Values from experiment

Task: give the experimental result for Al18Si12N8O39 (X-phase, monoclinic, monoclinic cell).
Answer: monoclinic angle β 108.96 °

Q: What monoclinic angle β has been measured for AgTaO3 (monoclinic perovskite)?
A: 90.35 °.

Task: give the experimental result for As2Te3 (mC20).
Answer: monoclinic angle β 95 °

Task: give the experimental result for CuCd3PS6 (monoclinic).
Answer: monoclinic angle β 110.45 °

Q: What monoclinic angle β has been measured for HoO(OH) (monoclinic YO(OH) type)?
A: 109.1 °.

Q: What monoclinic angle β has been measured for CrCl3(H2O)6 (trans-[CrCl2(H2O)4]Cl·2H2O isomer)?
A: 94.14 °.

Q: What monoclinic angle β has been measured for MnH(SeO3)(Se2O5)?
A: 92.82 °.

Task: give the experimental result for HAl(UO2)4(PO4)4(H2O)16 (sabugalite).
Answer: monoclinic angle β 96.16 °

Q: What monoclinic angle β has been measured for LiNO2(H2O) (monoclinic)?
A: 105 °.

Q: What monoclinic angle β has been measured for Ca0.93Y0.02Ti0.67Al0.25Fe0.02Mg0.02SiO5 (titanite, natural, moderately radiation-damaged, 298 K)?
A: 113.95 °.

Q: What monoclinic angle β has been measured for Pb3Bi2S6 (xilingolite)?
A: 93 °.

Q: What monoclinic angle β has been measured for Ba2(VO)(PO4)2(H2O)?
A: 104.52 °.

Q: What monoclinic angle β has been measured for GeS2 (β (low-temperature form))?
A: 120.45 °.

Q: What monoclinic angle β has been measured for K3Dy(SO4)3 (powder, structure type 2, monoclinic)?
A: 110.8 °.

Task: give the experimental result for Nb2SiTe4 (monoclinic).
Answer: monoclinic angle β 97.97 °

Task: give the experimental result for Mo1.03Nb1.03S3 (monoclinic, Mo2.06S3 type, 298 K).
Answer: monoclinic angle β 102.67 °

Task: give the experimental result for NaFe(SO4)2(H2O)6 (amarillite).
Answer: monoclinic angle β 95.59 °

Task: give the experimental result for K0.89Na0.11AlSi3O8 (low-temperature monoclinic alkali feldspar, natural sample).
Answer: monoclinic angle β 116.08 °

Task: give the experimental result for CuSO4(H2O)3 (bonattite).
Answer: monoclinic angle β 97.1 °

Task: give the experimental result for Mg2UO2(CO3)3(H2O)18 (bayleyite).
Answer: monoclinic angle β 93 °

Task: give the experimental result for Na2CuFeF7 (II, monoclinic weberite type (Z = 16), 298 K).
Answer: monoclinic angle β 99.27 °

Q: What monoclinic angle β has been measured for MgNa3P3O10(H2O)12?
A: 90 °.

Task: give the experimental result for WO2 (δ, monoclinic, distorted rutile type).
Answer: monoclinic angle β 118.9 °

Task: give the experimental result for Cu8.4Fe1.2Bi10.8S22 (Phase Z, monoclinic).
Answer: monoclinic angle β 108.11 °

Q: What monoclinic angle β has been measured for MnGa (monoclinic)?
A: 110 °.

Q: What monoclinic angle β has been measured for W18O49 (monoclinic)?
A: 115.2 °.

Q: What monoclinic angle β has been measured for Pb2(TeO3)(SO4) (adanite, monoclinic)?
A: 111.5 °.

Task: give the experimental result for BaPt2Sb2 (polycrystal, monoclinic variant of CaBe2Ge2 type).
Answer: monoclinic angle β 91.23 °

Task: give the experimental result for Ho2Si2O7 (powder, type D (monoclinic)).
Answer: monoclinic angle β 95.72 °

Q: What monoclinic angle β has been measured for Mg5(PO4)2(CO3)(OH)2(H2O)4.5 (kovdorskite)?
A: 102 °.

Q: What monoclinic angle β has been measured for Tb3I(SiS4)2?
A: 98.94 °.

Q: What monoclinic angle β has been measured for RuAsTe (arsenopyrite type, 298 K)?
A: 113.6 °.